Experiment gives PbBi8Se13 a band gap of 0.43 eV. Experiments find that YVO4 has a band gap of 3.5 eV. Experiment gives ZnP2 (monoclinic, exciton series A limit, E parallel a, exciton transmission spectra, along a, 4.2 K) a band gap of 1.6 eV. Experiments find that Li2O has a band gap of 8.0 eV.